Measured properties

- SiC (4H): refractive index (measured) 2.7
- FeOHSO4(H2O)3 (at 589 nm, greatest principal value): refractive index (measured) 1.621
- NaHoF4 (P-6, hexagonal, in the basal plane): refractive index (measured) 1.486
- InAs: refractive index (measured) 3.428
- PbO (P4/nmm, litharge): refractive index (measured) 2.61
- Ba2NaNb5O15 (at 532.1 nm, along b): refractive index (measured) 2.3655
- Na4Fe(CN)6(H2O)10 (at 589 nm, least principal value): refractive index (measured) 1.519
- ZnS (hexagonal, least principal value): refractive index (measured) 2.356